Laboratory data

Experiments find that BaCuSi4O10 (at 589 nm, effenbergerite, in the basal plane) has a refractive index of 1.633.